Measurements on Cr3C2 (orthorhombic, 298 K) yield a standard entropy of 85.4 J/(mol K).
By experiment, one obtains for PuF4 (242Pu isotope, 298.15 K) a standard entropy of 147.25 J/(mol K).